Measured properties

As measured, Na3AlF6 (β-cryolite, cubic, 833 K) is found to have a density of 2.77 g/cm³.
CaSiO3 (amorphous, glass) was studied experimentally, and its density equals 2.901 g/cm³.
Al(OH)3 (gibbsite) was studied experimentally, and its density equals 2.43 g/cm³.
Ta2N (hexagonal, theoretical density) was studied experimentally, and its density equals 15.86 g/cm³.
As measured, Mg2Al4Si5O18 (cordierite) is found to have a density of 2.505 g/cm³.
As measured, KAlSi3O8 (amazonite) is found to have a density of 2.57 g/cm³.
K2Sn3S7 (orthorhombic subcell) was studied experimentally, and its density equals 2.729 g/cm³.
As measured, S (amorphous, insoluble form) is found to have a density of 1.8 g/cm³.